Measured properties

- Al2O3 (ceramic, mean): linear thermal expansion coefficient (measured) 7.74 10⁻⁶/K
- LiNbO3 (Nd- and MgO-doped, along a): linear thermal expansion coefficient (measured) 16.7 10⁻⁶/K
- Co (500 K): linear thermal expansion coefficient (measured) 13 10⁻⁶/K
- ThO2 (273 to 1700 K): linear thermal expansion coefficient (measured) 9.76 10⁻⁶/K
- Cd (273 to 373 K): linear thermal expansion coefficient (measured) 29.8 10⁻⁶/K
- TiO2: linear thermal expansion coefficient (measured) 7 10⁻⁶/K
- Ti (293 K): linear thermal expansion coefficient (measured) 8.4 10⁻⁶/K
- Cu0.706Zn0.294 (brass, 70/30 by weight, 293 K): linear thermal expansion coefficient (measured) 18 10⁻⁶/K
- Mg (polycrystal, 298 K): linear thermal expansion coefficient (measured) 25.38 10⁻⁶/K
- Mo2B5 (hexagonal): linear thermal expansion coefficient (measured) 8.6 10⁻⁶/K
- MgF2 (298 to 633 K): linear thermal expansion coefficient (measured) 10.19 10⁻⁶/K
- VC0.49 (hexagonal, 298 to 1273 K): linear thermal expansion coefficient (measured) 5.44 10⁻⁶/K